Experimental results

Q: What formation enthalpy has been measured for Mg2Al4Si5O18 (cordierite, 298 K)?
A: -9190 kJ/mol.